| formula | unit cell, experimental |
|---|---|
| CuZn3 (Im-3m, δ, A2, stable 550-700 °C) | a = 3.01 Å |
| In2O3 (bulk) | a = 10.118 Å |
| CaFe2As2 (orthorhombic) | a = 5.506 Å |
| RbAl(SO4)2(H2O)12 (alum (H4_13)) | a = 12.22 Å |
| Sn2Pb5Bi4Se13 (monoclinic) | a = 14.001 Å, b = 4.234 Å, c = 23.471 Å |
| Sr2YRuO6 (rock-salt-ordered double perovskite) | a = 5.769 Å, b = 5.783 Å, c = 8.169 Å |
| Ag6Al6Si6O24 (sodalite, anhydrous, 623 K) | a = 9.142 Å |
| MnFe2(PO4)2(OH)2(H2O)8 (laueite) | a = 5.28 Å, b = 10.66 Å, c = 7.14 Å |
| HgF2 (cubic) | a = 5.551 Å |
| La5Ni6In11 (Pr5Ni6In11 type) | a = 14.64 Å, b = 14.674 Å, c = 4.439 Å |
| PbUF6 (LaF3 type) | a = 7.245 Å, c = 7.355 Å |
| Ni3Sn4 | a = 12.214 Å, b = 4.06 Å, c = 5.219 Å |
| KGaSb2 (orthorhombic) | a = 7.65 Å, b = 18.048 Å, c = 29.64 Å |
| Mn3Si (bcc-type, more or less ordered) | a = 2.85 Å |
| Li6Gd(BO3)3 | a = 7.228 Å, b = 16.506 Å, c = 6.693 Å |
| ErBa2Cu3O6.82 (orthorhombic, as prepared under 1 atm O2) | a = 3.815 Å, b = 3.885 Å, c = 11.659 Å |